Laboratory data

- NaAlSi3O8 (high albite, synthetic): density (lab-measured) 2.6 g/cm³
- Al2O3 (ceramic, 99.9% alumina): density (lab-measured) 3.9 g/cm³
- FeOOH (γ, lepidocrocite): density (lab-measured) 4.1 g/cm³
- MgAl2O4 (spinel, theoretical density): density (lab-measured) 3.5 g/cm³
- Mg2(PO4)(OH) (holtedahlite, calculated from X-ray cell): density (lab-measured) 2.9 g/cm³
- CaHCl (P4/nmm, PbClF type, 298 K): density (lab-measured) 2.5 g/cm³
- (NH4)2Ca(SO4)2(H2O) (P21/m, koktaite, calculated from X-ray cell): density (lab-measured) 2.1 g/cm³
- Ba7Ga4Sb9 (orthorhombic, experimental, not from X-ray cell): density (lab-measured) 5.5 g/cm³
- SiO2 (quartz (amethyst)): density (lab-measured) 2.6 g/cm³
- TaSi2 (hexagonal): density (lab-measured) 9.2 g/cm³
- TiC0.42N0.46 (Fm-3m, polycrystal, NaCl type): density (lab-measured) 4.9 g/cm³
- La3B2N4 (orthorhombic, calculated from X-ray cell): density (lab-measured) 6.4 g/cm³
- SrAl3(AsO4)(SO4)(OH)6 (R-3m, kemmlitzite, measured specific gravity): density (lab-measured) 3.6 g/cm³
- PbO (massicot, 300 K): density (lab-measured) 9.6 g/cm³
- Yb (cubic, 293 K): density (lab-measured) 7 g/cm³
- SiI4: density (lab-measured) 4.1 g/cm³